Values from experiment

formula & method & unit cell \\
\hline
Al80Pd10Os10 (decagonal quasicrystal, period along the tenfold axis) & experiment & c = 16 Å \\
GeSe0.65Te0.35 (hexagonal, long-c polytype) & experiment & a = 3.852 Å, c = 47.14 Å \\
Fe4P2S2O17(H2O)12 (destinezite, triclinic) & experiment & a = 9.61 Å, b = 10.27 Å, c = 7.36 Å \\
Ca2GaTaO6 & experiment & a = 5.429 Å, b = 7.725 Å, c = 5.516 Å \\
Sr2FeMoO6 (tetragonal double perovskite) & experiment & a = 5.57 Å, c = 7.91 Å \\
NbH (orthorhombic) & experiment & a = 4.843 Å, b = 4.917 Å, c = 3.467 Å \\
PbAl2(CO3)2(OH)4(H2O) (dundasite) & experiment & b = 16.37 Å \\
Al2O3 (R-3c, trigonal) & experiment & a = 4.785 Å, c = 12.991 Å \\
SCl2 (orthorhombic, frozen solid, liquid at room temperature) & experiment & a = 4.002 Å, b = 9.188 Å, c = 17.505 Å \\
Ag3Al (Im-3m, β, A2) & experiment & a = 3.24 Å \\
Ge (γ, tP12, metastable, decompressed from β-Ge) & experiment & a = 5.93 Å, c = 6.98 Å \\
ScAs (Fm-3m, rock-salt) & experiment & a = 5.49 Å \\
Mg3Si4O10(OH)2 (talc) & experiment & a = 5.26 Å, b = 9.1 Å, c = 18.81 Å \\
BaMoO3 (Pm-3m, cubic perovskite) & experiment & a = 4.04 Å \\
LaCuO2.67 (powder, monoclinic) & experiment & a = 8.629 Å, b = 3.831 Å, c = 8.652 Å \\
PrBa2Cu2.85Zn0.15O7 (ceramic, oxygen content 7-δ) & experiment & a = 3.905 Å, b = 3.927 Å, c = 11.645 Å \\